Values from experiment

formula & method & linear thermal expansion coefficient [10⁻⁶/K] \\
\hline
Be2C (mean from room temperature to an upper limit between 540 and 980 C) & experiment & 10.4 \\